Experimental results

formula, source, cohesive energy [kJ/mol]
"Al (enthalpy of atomization at 298 K, 298 K)", measured, 325
"K (sublimation enthalpy at 25 C, 298 K)", measured, 90
Be (enthalpy of atomization), measured, 324
Mg (standard enthalpy of atomization), measured, 147.1